Values from experiment

When TiO2 (Pbca, brookite, arkansite variety, rounded value) is measured, the density is 4 g/cm³.

Researchers measured MnFe2(PO4)2(OH)2(H2O)6 (P-1, strunzite, measured specific gravity) and found that its density is 2.52 g/cm³.

When K3UO2F5 (tetragonal, 293 K) is measured, the density is 4.263 g/cm³.

Researchers measured PtS (P42/mmc, cooperite, from unit cell) and found that its density is 10.292 g/cm³.

Researchers measured RbSb2F7 (P21/c, monoclinic) and found that its density is 4.328 g/cm³.

Researchers measured Be(OH)2 (α) and found that its density is 1.92 g/cm³.

Researchers measured Ba2.77Sb2.16SnS8 (orthorhombic, calculated from X-ray cell) and found that its density is 4.418 g/cm³.

Researchers measured LiH (298 K) and found that its density is 0.775 g/cm³.